Experimental results

- Gd0.25Co0.75 (amorphous): magnetic order (measured) ferrimagnetic
- CsNiCl3: magnetic order (measured) antiferromagnetic
- Er2Ba4Cu7O15 (R2-4-7 structure, quasi 3-D ordering of Er moments): magnetic order (measured) antiferromagnetic
- SmOs2: magnetic order (measured) ferromagnetic
- MnNb2O6: magnetic order (measured) antiferromagnetic
- Dy (P63/mmc, hcp, below 85 K; helical from 85 to 179 K): magnetic order (measured) ferromagnetic
- La2Fe2S5 (monoclinic distortion, weak ferromagnetism along [100] below 17 K, where cell becomes monoclinic, 4.2 K): magnetic order (measured) antiferromagnetic
- TbCuSi (P6/mmm, AlB2 type): magnetic order (measured) ferromagnetic
- MnSe: magnetic order (measured) antiferromagnetic
- Pr2Fe23B3 (I-43d): magnetic order (measured) ferromagnetic
- EuMo6S8 (Chevrel, spin-glass behaviour at higher temperature): magnetic order (measured) antiferromagnetic
- UOS (tetragonal): magnetic order (measured) antiferromagnetic
- Ni (crystalline): magnetic order (measured) ferromagnetic
- FeCl2 (metamagnetic, in weak fields): magnetic order (measured) antiferromagnetic
- Mn (cubic): magnetic order (measured) antiferromagnetic
- NdBaMn2O6 (A-site-ordered double perovskite): magnetic order (measured) antiferromagnetic